Experimental results

Cr2O3 (theoretical density) was studied experimentally, and its density equals 5.21 g/cm³.
As measured, HfSi is found to have a density of 10.28 g/cm³.
As measured, Be3Al2Si6O18 (beryl, yellow variety, average, from specific gravity) is found to have a density of 2.7 g/cm³.
As measured, CsI (Pm-3m, CsCl type, 295 K) is found to have a density of 4.529 g/cm³.
As measured, Zn (P63/mmc, hcp, 300 K) is found to have a density of 7.126 g/cm³.
As measured, S (specific gravity) is found to have a density of 2.06 g/cm³.
As measured, Na6.96Ag1.04Ge4Se10 (monoclinic, X-ray density) is found to have a density of 4.109 g/cm³.
Co(NH3)2Cl2 (β) was studied experimentally, and its density equals 2.073 g/cm³.
VSi2 was studied experimentally, and its density equals 4.66 g/cm³.
Fe2(SO4)3 (R-3, rhombohedral) was studied experimentally, and its density equals 3.06 g/cm³.
As measured, Ag2In2SiS6 (monoclinic, X-ray density) is found to have a density of 4.443 g/cm³.
Mn (α, cubic, A12, 293 K) was studied experimentally, and its density equals 7.526 g/cm³.
As measured, KO2 (293 K) is found to have a density of 2.158 g/cm³.
Er(IO3)3 (calculated X-ray density) was studied experimentally, and its density equals 5.95 g/cm³.
In2O3 (Ia-3, cubic bixbyite) was studied experimentally, and its density equals 7.12 g/cm³.
Pr (given as specific gravity, 293 K) was studied experimentally, and its density equals 6.773 g/cm³.
As measured, NH4BF4 (Pnma, barberiite, observed) is found to have a density of 1.89 g/cm³.
As measured, Zn2Ti0.75Zr0.25O4 (α) is found to have a density of 5.28 g/cm³.
As measured, CuFe(SO4)2(OH)(H2O)4 (guildite) is found to have a density of 2.69 g/cm³.
As measured, NaNO3 (soda niter, mineral specific gravity) is found to have a density of 2.29 g/cm³.
As measured, Na3Li3Al2F12 (Ia-3d, cryolithionite, calculated from X-ray cell) is found to have a density of 2.77 g/cm³.
TlBr (cubic) was studied experimentally, and its density equals 7.54 g/cm³.
Na2S (Fm-3m, fluorite) was studied experimentally, and its density equals 1.85 g/cm³.
As measured, Se (gray (trigonal)) is found to have a density of 4.81 g/cm³.
As measured, PbMoO4 is found to have a density of 6.9 g/cm³.
As measured, Ba2SnS4 (orthorhombic, calculated from lattice parameters) is found to have a density of 4.18 g/cm³.
As measured, ZnO (zincite) is found to have a density of 5.676 g/cm³.
Y3Ga5O12 (Ia-3d, cubic) was studied experimentally, and its density equals 5.794 g/cm³.
Cu2SnTe3 was studied experimentally, and its density equals 6.31 g/cm³.
Sr0.5Ba0.5Nb2O6 (4mm) was studied experimentally, and its density equals 5.5 g/cm³.
As measured, NiO(OH) (powder, γ) is found to have a density of 3.89 g/cm³.
Pb0.9La0.1(Zr0.65Ti0.35)0.975O3 (ceramic, PLZT 10/65/35) was studied experimentally, and its density equals 7.78 g/cm³.